| compound | saturation moment per atom [μB], measured |
|---|---|
| Co (film, 4 monolayers on Cu(100), Cu coated) | 2.3 |
| YFe2 (amorphous, film, 4.2 K) | 0.13 |